Reported measurements

[lab-measured] Sb2S3 (antimonite): melting point = 550 °C
[lab-measured] MnO: melting point = 1750 °C
[lab-measured] P (black): melting point = 588 °C
[lab-measured] CuNbCl6 (incongruent): melting point = 255 °C
[lab-measured] Pt0.887Cu0.113 (composition converted from 96/4 mass percent): melting point = 1730 °C
[lab-measured] Mg2Si: melting point = 1080 °C
[lab-measured] TiAu2 (I4/mmm, MoSi2 type, congruent): melting point = 1460 °C
[lab-measured] S (β): melting point = 115 °C
[lab-measured] Mn (99.4% Mn): melting point = 1240 °C
[lab-measured] CdI2 (P63mc, hexagonal): melting point = 387 °C
[lab-measured] As (α (grey, metallic), under 36 atm; sublimes at 1 atm): melting point = 818 °C
[lab-measured] K3VF6: melting point = 1180 °C
[lab-measured] BeAl2O4: melting point = 2000 °C
[lab-measured] MoB12 (congruent): melting point = 2020 °C
[lab-measured] La3In (incongruent, peritectic): melting point = 816 °C
[lab-measured] (N2H5)2SO4: melting point = 85 °C
[lab-measured] Rb2FeF4 (tetragonal): melting point = 730 °C
[lab-measured] K8CaSi10O25: melting point = 946 °C
[lab-measured] HgTlS2 (tetragonal, approximate; compound not found in later study): melting point = 325 °C
[lab-measured] KNbCl6 (table footnote: melts with decomposition): melting point = 396 °C
[lab-measured] Ni3S2: melting point = 790 °C
[lab-measured] GdBa2Cu3O7 (incongruent, peritectic decomposition, no Ag added): melting point = 1030 °C
[lab-measured] Rb2S5 (orthorhombic): melting point = 225 °C
[lab-measured] Zn (freezing point): melting point = 420 °C